When BeO (approximate) is measured, the Debye temperature is 1200 K.
When KCl (approximate, from heat capacity fit, calorimetric) is measured, the Debye temperature is 230 K.
When Ni (from averaged sound velocities, elastic) is measured, the Debye temperature is 462 K.
When Zr (fitted where Cv is about half the Dulong-Petit value, calorimetric) is measured, the Debye temperature is 250 K.
Researchers measured GaSb and found that its Debye temperature is 266 K.
Researchers measured Ni75Al25 (Pm-3m, Cu3Au type, from fit over 10 to 15 K, calorimetric) and found that its Debye temperature is 467 K.
Researchers measured Th (from low-temperature heat capacity, calorimetric) and found that its Debye temperature is 163 K.
When Ba8Zn5.7Ge40.0 (resistivity) is measured, the Debye temperature is 210 K.
When Bi (moderate-temperature value) is measured, the Debye temperature is 120 K.
When Cu (calculated from measured elastic constants, at 0 K, elastic, 0 K) is measured, the Debye temperature is 340.1 K.
When Si is measured, the Debye temperature is 647 K.
Researchers measured Sr2RuO4 (polycrystal, calorimetric) and found that its Debye temperature is 414 K.
Researchers measured LiF (limit at 0 K, calorimetric) and found that its Debye temperature is 736 K.
When Mg3Al2(SiO4)3 (pyrope garnet, elastic, 298 K) is measured, the Debye temperature is 788 K.
When YBa2Cu3O7 (Y-123, from C/T fit for T^2 = 40-100 K2, calorimetric) is measured, the Debye temperature is 410 K.
Researchers measured LaPt3Si (calorimetric) and found that its Debye temperature is 255 K.
Researchers measured CsCdF3 (Pm-3m, perovskite (cubic), from room-temperature elastic constants, Hill average, elastic, 298 K) and found that its Debye temperature is 284.2 K.
When CsCl (Pm-3m, CsCl structure, near 0 K, elastic, 0 K) is measured, the Debye temperature is 168 K.
Researchers measured Nd (limit T to 0 K, calorimetric) and found that its Debye temperature is 163 K.
When Na (Im-3m, bcc, calorimetric) is measured, the Debye temperature is 160 K.
When MgO (elastic, 300 K) is measured, the Debye temperature is 945 K.
When Ti2O3 (R-3c, α-Al2O3 type (trigonal), from Hill average moduli, elastic, 296 K) is measured, the Debye temperature is 691.7 K.
When C (Fd-3m, diamond, measured at about half the Debye temperature) is measured, the Debye temperature is 1840 K.
When Se (trigonal, calorimetric) is measured, the Debye temperature is 151 K.
When Rh (approximate value) is measured, the Debye temperature is 370 K.
When MgSiO3 (perovskite, low-temperature value, elastic) is measured, the Debye temperature is 1090 K.
Researchers measured Zr (hex) and found that its Debye temperature is 250 K.
Researchers measured Ne (solid, from specific heat at T near half the Debye temperature, calorimetric) and found that its Debye temperature is 60 K.
When CuGaTe2 (extrapolated to 0 K) is measured, the Debye temperature is 226.2 K.
Researchers measured Nd (calorimetric, 298 K) and found that its Debye temperature is 148 K.
When Rh is measured, the Debye temperature is 350 K.
When Ba8Ni2.7Si43.3 (Pm-3n, clathrate type-I, calorimetric) is measured, the Debye temperature is 460 K.